PtSb is a metallic conductor, and has no bandgap. For RuSb2, the bandgap is approximately 0.3 eV.